Laboratory data

In the laboratory, Al (273 K) shows a thermal conductivity of 231 W/(m K).
In the laboratory, Ce (solid at the melting point, 1072 K) shows a thermal conductivity of 21 W/(m K).
According to lab measurements, Be (573 K) has a thermal conductivity of 134 W/(m K).
According to lab measurements, Pt0.44Rh0.56 (600 K) has a thermal conductivity of 59 W/(m K).